Laboratory data

Si (intrinsic, for Sn) by measurement -> activation energy of diffusion 4.25 eV
Li (for Li) by measurement -> activation energy of diffusion 0.57241 eV
Si (intrinsic doping conditions, for In) by measurement -> activation energy of diffusion 3.5 eV
Fe (Im-3m, α, for Cu) by measurement -> activation energy of diffusion 2.56 eV
Si (approximate value, bulk self-diffusion, for Si) by measurement -> activation energy of diffusion 5 eV
Pd (low H concentration, for H) by measurement -> activation energy of diffusion 0.23 eV
Ge (for Bi) by measurement -> activation energy of diffusion 2.5 eV
Ti (Im-3m, β (bcc), straight-line Arrhenius fit, for Nb) by measurement -> activation energy of diffusion 1.35 eV
Fe (α (bcc), for C) by measurement -> activation energy of diffusion 0.86729 eV
Ta (bcc, dilute solution, for O) by measurement -> activation energy of diffusion 1.1058 eV
Si (intrinsic, inert ambient, for B) by measurement -> activation energy of diffusion 3.87 eV
Si (mean of several measurements, above about 800 C, for Sb) by measurement -> activation energy of diffusion 4.02 eV